Laboratory data

[measured] Al (commercial purity, 99.5%): Young's modulus = 70 GPa
[measured] NaAlSi3O8 (albite): Young's modulus = 75 GPa